Laboratory data

Q: What work function has been measured for Si (polycrystal, heavily doped n+ polysilicon)?
A: 4.05 eV.

Task: give the experimental result for Al (typical, very clean surface).
Answer: work function 4.3 eV

Task: give the experimental result for W ((210) face).
Answer: work function 4.33 eV

Task: give the experimental result for C (Richardson value).
Answer: work function 4.5 eV

Q: What work function has been measured for W?
A: 4.75 eV.

Q: What work function has been measured for MoO3?
A: 6.82 eV.

Task: give the experimental result for W.
Answer: work function 4.7 eV

Q: What work function has been measured for TbB6 (thermionic)?
A: 3.26 eV.